Values from experiment

Q: What hyperfine field has been measured for Fe2.25Mn0.75Si (powder, A,C sites, one of five components, for Fe, 4.2 K)?
A: 21.6 T.

Q: What hyperfine field has been measured for YCo11.8Fe0.2B6 (18h site, h1 subspectrum, for Fe, 4.2 K)?
A: 14.3 T.